Q: What superconducting temperature has been measured for TmBa2Cu3O7 (Pmmm, ceramic, orthorhombic YBa2Cu3O7 type, zero resistance)?
A: 91 K.

Q: What superconducting temperature has been measured for Mo40Tc60 (Pm-3n, A15)?
A: 13.4 K.

Q: What superconducting temperature has been measured for Sr0.1Bi2Se3 (approximate, zero field)?
A: 3 K.

Task: give the experimental result for HgSn.
Answer: superconducting temperature 4.2 K

Q: What superconducting temperature has been measured for Sn (β, tetragonal)?
A: 3.7 K.

Task: give the experimental result for YBa2Cu2.85Sn0.15O6.9.
Answer: superconducting temperature 90 K

Task: give the experimental result for Mo.
Answer: superconducting temperature 1 K

Q: What superconducting temperature has been measured for Nb3Ge (amorphous, film, sputtered)?
A: 3.34 K.

Q: What superconducting temperature has been measured for TlBa2Ca3Cu4O11 (P4/mmm, Tl-1234)?
A: 122 K.

Task: give the experimental result for La1.6Sr0.2Gd0.2CuO4 (tetragonal, resistive midpoint).
Answer: superconducting temperature 18 K

Task: give the experimental result for YBa2Cu3O6.6 (powder).
Answer: superconducting temperature 61 K

Task: give the experimental result for La0.8Rh4P12 (Im-3, filled skutterudite, extrapolated to ambient pressure).
Answer: superconducting temperature 13.6 K